Reported measurements

NaI (for Tl, 716 to 893 K) by measurement -> activation energy of diffusion 1.8 eV